Values from experiment

GaAs (5e+16 carriers per cm³, p-type, contact annealed at 320 C for 3 min, with Au) was studied experimentally, and its Schottky barrier for holes equals 0.5 eV.
As measured, Si ((100) face, p-type Si; contact is Ti-W alloy, with TiW) is found to have a Schottky barrier for holes of 0.54 eV.
As measured, AlAs (p-type, with Au) is found to have a Schottky barrier for holes of 0.9 eV.
Al0.48In0.52As (p-type, with Au) was studied experimentally, and its Schottky barrier for holes equals 0.764 eV.
As measured, CuInSe2 (with Au) is found to have a Schottky barrier for holes of 0.6 eV.
CuInSe2 (film, with Mo) was studied experimentally, and its Schottky barrier for holes equals 0.3 eV.
As measured, Si (back-sputtered surface, with PtSi, 300 K) is found to have a Schottky barrier for holes of 0.2 eV.
As measured, GaAs (thick diode, with Hg) is found to have a Schottky barrier for holes of 0.68 eV.
As measured, GaAs (p-type, vacuum-cleaved surface, with Pt) is found to have a Schottky barrier for holes of 0.48 eV.
Si (p-type, with TiSi2) was studied experimentally, and its Schottky barrier for holes equals 0.53 eV.
GaAs ((100) face, p-type, with Co) was studied experimentally, and its Schottky barrier for holes equals 0.61 eV.
As measured, SiC (P63mc, 1e+20 carriers per cm³, 4H, annealed ohmic contact, Al-implanted p-type (Al concentration given), thermionic field emission fit, with Ni2Si) is found to have a Schottky barrier for holes of 0.75 eV.
SiC (6H, 300 K value of linear temperature fit, with Ni, 300 K) was studied experimentally, and its Schottky barrier for holes equals 2.18 eV.
As measured, SiC (P63mc, (0001) face, 4H, annealed at 300 C, with Ni) is found to have a Schottky barrier for holes of 1.35 eV.
As measured, AlAs (with Al) is found to have a Schottky barrier for holes of 1.4 eV.
As measured, AlAs (p-type) is found to have a Schottky barrier for holes of 0.96 eV.
As measured, Si (p-type Si, with Pd2Si) is found to have a Schottky barrier for holes of 0.37 eV.
As measured, Si (with PtSi) is found to have a Schottky barrier for holes of 0.2 eV.
As measured, GaSb (interface Fermi level above valence-band maximum, with Au) is found to have a Schottky barrier for holes of 0.07 eV.
As measured, Si (with Al, 300 K) is found to have a Schottky barrier for holes of 0.58 eV.
SiC (P63mc, (0001) face, 4H, p-type, with Au) was studied experimentally, and its Schottky barrier for holes equals 1.49 eV.
Si (with PtSi) was studied experimentally, and its Schottky barrier for holes equals 0.23 eV.
As measured, SiC ((0001) face, 6H, p-type, not corrected for image-force lowering, with Ti) is found to have a Schottky barrier for holes of 2.04 eV.
As measured, Si (p-type, with Au) is found to have a Schottky barrier for holes of 0.32 eV.